Measured properties

DyFeO3 (orthoferrite (perovskite), weak net moment of canted antiferromagnet, 298 K) | experimental | saturation magnetisation 0.0128 T
Gd0.56Ti0.44 (amorphous, 4.2 K) | experimental | saturation magnetisation 1.72 T
Co67Ni3Fe4Mo2B12Si12 (amorphous) | experimental | saturation magnetisation 0.72 T
La0.6Sr0.4MnO3 (film, epitaxial on SrTiO3, thicker than 20 nm) | experimental | saturation magnetisation 0.741 T
TbFeO3 (orthorhombically distorted perovskite) | experimental | saturation magnetisation 0.0137 T
GdFe5 (hexagonal, 293 K) | experimental | saturation magnetisation 0.45 T
Mn0.98Fe1.86O4 (300 K) | experimental | saturation magnetisation 0.441 T
Fe80Si9B11 (amorphous, melt-spun ribbon, field-annealed) | experimental | saturation magnetisation 1.56 T
SrFe12O19 (M-ferrite, 298 K) | experimental | saturation magnetisation 0.478 T
Co0.81Cr0.19 (film, hcp, 100 nm sputtered film on Ge(1)/Si) | experimental | saturation magnetisation 0.601 T
Fe (purified) | experimental | saturation magnetisation 2.15 T
Fe52Ni48 | experimental | saturation magnetisation 1.6 T
Co2MnSi (film, 298 K) | experimental | saturation magnetisation 1.11 T
Ni (Fm-3m, fcc, saturation flux density) | experimental | saturation magnetisation 0.605 T
CuFe2O4 (spinel, 0 K) | experimental | saturation magnetisation 0.201 T
Y1.88Eu0.20Ca0.92Fe4.08Ge0.92O12 (Ia-3d, film, garnet, nominal composition, LPE film) | experimental | saturation magnetisation 0.0165 T
MnPt3 (Pm-3m, AuCu3 type, 293 K) | experimental | saturation magnetisation 0.5 T
NdFeO3 (orthoferrite (perovskite), weak net moment of canted antiferromagnet, 298 K) | experimental | saturation magnetisation 0.00616 T
Fe0.93Al0.07 (3.5 wt% Al) | experimental | saturation magnetisation 1.9 T
Fe2O3 (R-3c, hematite, weak ferromagnetism from spin canting, approximate, 298 K) | experimental | saturation magnetisation 0.00314 T
SrAl0.4Fe11.6O19 (P63/mmc, ceramic, M-type hexagonal ferrite) | experimental | saturation magnetisation 0.329 T
BaFe12O19 (0 K) | experimental | saturation magnetisation 0.71 T
Mn4N (298 K) | experimental | saturation magnetisation 0.23 T
Fe (saturation induction, impurities below 0.005%) | experimental | saturation magnetisation 2.15 T
Y3Fe5O12 (298 K) | experimental | saturation magnetisation 0.178 T
Fe0.50Ni0.50 (fcc, composition approximate) | experimental | saturation magnetisation 1.5 T
BaFe12O19 (hexagonal ferrite, saturation) | experimental | saturation magnetisation 0.45 T
SmFe11Ti (spontaneous magnetic polarisation Js, 298 K) | experimental | saturation magnetisation 1.14 T
BaFe12O19 (usual literature value, saturation induction) | experimental | saturation magnetisation 0.48 T
Ni0.22Cu0.2Zn0.58Fe2O4 (ceramic, spinel, 1.0 wt% Bi2O3 added, sintered at 900 C, not fully dense) | experimental | saturation magnetisation 0.27688 T
Y3Fe5O12 (ceramic, garnet, commercial ceramic, slight porosity, rated value, 298 K) | experimental | saturation magnetisation 0.1821 T
SmFe11Ti (I4/mmm, ThMn12 type, spontaneous polarisation Js, 298 K) | experimental | saturation magnetisation 1.14 T